Laboratory data

[measured] MoC (hexagonal): unit cell = a = 2.9 Å, c = 2.81 Å
[measured] SiO2 (baddeleyite-type): unit cell = a = 4.38 Å, b = 4.58 Å, c = 4.71 Å